Values from experiment

## PbTi0.48Zr0.52O3 (ceramic, poled piezoelectric ceramic, eps33 along poling axis)
Lab-measured results
static permittivity: 730

## BaTiO3 (ceramic, poled ceramic, along poling axis, along c, 298 K)
Lab-measured results
static permittivity: 1900

## CaNa(PO3)3 (at 1 kHz, crystalline fiber)
Lab-measured results
static permittivity: 8

## Mg4TaNb0.975V0.025O9 (ceramic, at microwave frequency)
Lab-measured results
static permittivity: 12

## K0.9Ba0.1Ga1.1Ge2.9O8 (P21/c, ceramic, P21/a, at ~13 GHz, 97% dense, 0.1 wt% H3BO3 sintering aid)
Lab-measured results
static permittivity: 5.6

## CaMg0.2Ta0.4Ti0.4O3 (ceramic, perovskite, microwave frequency)
Lab-measured results
static permittivity: 60

## SrTiO3 (4 K)
Lab-measured results
static permittivity: 24000

## BeO (ceramic, 99% beryllia, at 10 GHz, 773 K)
Lab-measured results
static permittivity: 6.3

## ZnGeP2 (I-42d, at 10-70 MHz, along a)
Lab-measured results
static permittivity: 15

## BaZr0.2Ti0.8O3 (ceramic, spark plasma sintered, annealed at 1300 C)
Lab-measured results
static permittivity: 1204

## SrSO4 (celestite, at 400 MHz; vertical axis, along c)
Lab-measured results
static permittivity: 8.3

## Bi0.47Na0.47Ba0.06TiO3 (ceramic, Co-doped, along poling axis, constant stress)
Lab-measured results
static permittivity: 1200